Laboratory data

composition & method & defect level below the conduction band [meV] \\
\hline
Al0.7Ga0.3N (donor on group-III site, corrected for compensation, for Si) & experiment & 55 \\
GaP (donor, III site, for Si) & experiment & 85 \\
ZnO (donor, Zn site, approximate, for Ga) & experiment & 55 \\
GaAs (shallow donor, As site, 1s ground state, for Se) & experiment & 5.8 \\
SiC (P63mc, 6H, donor, cubic C site, for N) & experiment & 142 \\
GaP (donor, Ga site, unresolved spectra, for Li, 2 K) & experiment & 61 \\
SiC (P63mc, 6H, donor, cubic C site, for N) & experiment & 140 \\
Ge (donor, substitutional, for P) & experiment & 13 \\
Si (donor, Si site, for Sb) & experiment & 39 \\
Ge (donor, one of several oxygen levels, for O) & experiment & 40 \\
Si (donor, substitutional, for P) & experiment & 46 \\
ZnO (P63mc, wurtzite, donor, Zn site, liquid-helium temperature, for In) & experiment & 63 \\
GaP (donor, for Te) & experiment & 90 \\
SiC (4H, donor, hexagonal site, for As) & experiment & 67 \\
ZnO (donor, interstitial, tentative assignment, for H) & experiment & 37 \\
GaAs (donor, on As site, for S) & experiment & 6 \\